Table 5. Bandgap of some solids
Material	E_g (eV)
CuTh2	0
ThAl3	0